Measured properties

formula	activation energy of diffusion (measured) [kJ/mol]
Fe (Im-3m, α, bcc, ferromagnetic range, for V)	259.2
Mg2SiO4 (forsterite, Fe-Mg interdiffusion, for Fe-Mg, along c, 1473 to 1673 K)	274
Zr (for V, 1143 to 1473 K)	191.8
Ag (for Ag, 773 to 1173 K)	185.3
Nb0.012Ni0.988 (polycrystal, for Ni, 1303 to 1503 K)	254.6
Cr0.18Ti0.82 (polycrystal, for Cr, 1198 to 1453 K)	186.3
Y (P63/mmc, hcp, for N)	251
Cr (Im-3m, bcc, for N)	115
Fe (representative literature value, for Fe)	239
Fe (Fm-3m, polycrystal, γ, for S, 1223 to 1523 K)	221.9
Nb0.05Zr0.95 (chemical interdiffusion, for Nb, 1173 to 1873 K)	217.7
Fe0.989Mn0.011 (for Fe, 1263 to 1513 K)	265.4
Fe (γ, for Cu)	255
CuS (for Cu, 423 to 583 K)	79.5
Zr (Im-3m, polycrystal, β, for Co, 1193 to 1878 K)	91.36
W (low-energy term of two-exponential fit, for W, 1703 to 3413 K)	526.3
Co (for Co)	259.58
Ti (alpha, for Cr, in the basal plane, 875 to 1123 K)	169
Tl (P63/mmc, hcp, for Ag, in the basal plane, 388 to 493 K)	49.4
NiO (for Cr, 1373 to 1523 K)	197
Fe (γ, for Ni)	276.3
SiO2 (β-quartz, nominally dry, for O)	230
Fe (γ, for Fe)	284.3
Fe (α, interstitial, 0.02% C, for C, 297 to 347 K)	85.35
ZrO2 (representative literature value, for O)	117
InAs (for Te, 900 to 1200 K)	124
Fe (α, for N)	75
Th (α, fcc, for Th, 998 to 1140 K)	299.8
Ag (for Pd)	238
Ti (β, low-temperature term of two-exponential fit, for Mo, 1170 to 1900 K)	155
PuO2 (for He)	167
Zr0.9815Sn0.0185 (for Zr, 1013 to 1100 K)	314